## ZnO (E1, in the basal plane)
Measured results
zone-centre TO phonon: 406 cm⁻¹

## CeO2 (F1u mode)
Measured results
zone-centre TO phonon: 275 cm⁻¹

## GaAs
Measured results
zone-centre TO phonon: 268.6 cm⁻¹

## CaO
Measured results
zone-centre TO phonon: 300 cm⁻¹